Laboratory data

Au (298 K) by measurement -> heat capacity 25.5 J/(mol K)
UO2 (298 K) by measurement -> heat capacity 63.7 J/(mol K)
Sn (298 K) by measurement -> heat capacity 26.1 J/(mol K)
Cr3C2 (298 K) by measurement -> heat capacity 98.41 J/(mol K)
Cr2(SO4)3 (R-3, hexagonal, 298 K) by measurement -> heat capacity 281.4 J/(mol K)
Ga (Cmce, A11) by measurement -> heat capacity 26.07 J/(mol K)
Co3O4 (298 K) by measurement -> heat capacity 122.8 J/(mol K)
Ag2S (298 K) by measurement -> heat capacity 77 J/(mol K)